Task: give the experimental result for LiTaO3.
Answer: melting point 1650 °C

Q: What melting point has been measured for Mo2B5 (hexagonal)?
A: 2140 °C.

Task: give the experimental result for Sc4Sr3O9.
Answer: melting point 2230 °C

Q: What melting point has been measured for Ge (at 1 atm)?
A: 936 °C.

Q: What melting point has been measured for La(NO3)3(H2O)6 (α, congruent, hexahydrate)?
A: 65.4 °C.

Q: What melting point has been measured for Ti3Cu4 (incongruent, peritectic)?
A: 916 °C.

Q: What melting point has been measured for Al (polycrystal, wire)?
A: 660 °C.

Q: What melting point has been measured for Na2ZnGe2S6 (monoclinic, incongruent)?
A: 650 °C.

Q: What melting point has been measured for RbVO3?
A: 560 °C.

Task: give the experimental result for CsNO2.
Answer: melting point 398 °C

Q: What melting point has been measured for MnSi (P213, B20, given as equilibrium crystallization temperature from phase diagram)?
A: 1276 °C.

Task: give the experimental result for Ce3Al (congruent).
Answer: melting point 655 °C

Task: give the experimental result for Gd2O3 (monoclinic).
Answer: melting point 2330 °C

Q: What melting point has been measured for NdGeBO5?
A: 1170 °C.

Q: What melting point has been measured for FNO (solid)?
A: -132.5 °C.

Task: give the experimental result for HF(H2O) (solid).
Answer: melting point -35.2 °C

Task: give the experimental result for PrAlO3.
Answer: melting point 2080 °C

Q: What melting point has been measured for Fe2O3 (hematite)?
A: 1550 °C.

Task: give the experimental result for LiYF4.
Answer: melting point 820 °C

Task: give the experimental result for Th3Si2 (P4/mbm, D5a).
Answer: melting point 1700 °C

Q: What melting point has been measured for Hg2Br2?
A: 405 °C.

Q: What melting point has been measured for MgSiO3?
A: 1565 °C.

Q: What melting point has been measured for WSi2 (I4/mmm, tetragonal, congruent)?
A: 2165 °C.

Q: What melting point has been measured for BiCl3?
A: 224 °C.

Task: give the experimental result for Pt7Si3 (incongruent (peritectic)).
Answer: melting point 986 °C

Q: What melting point has been measured for B6H12?
A: -83 °C.

Q: What melting point has been measured for UN (Fm-3m, NaCl type, at 2.5 atm)?
A: 2850 °C.

Q: What melting point has been measured for Be2C (cubic)?
A: 2150 °C.

Task: give the experimental result for Pd4S (incongruent).
Answer: melting point 761 °C

Q: What melting point has been measured for PmCl3?
A: 655 °C.

Task: give the experimental result for LiI.
Answer: melting point 460 °C

Task: give the experimental result for CrO2Cl2 (freezing point).
Answer: melting point -96.5 °C